Laboratory data

compound	Vickers hardness (experimental) [kgf/mm²]
Ag (polycrystal, hydrogen annealed at 650 C)	25